Values from experiment

formula & method & pressure derivative of the bulk modulus \\
\hline
WS2 & experiment & 9 \\
C (Fd-3m, diamond, 298 K) & experiment & 3.3 \\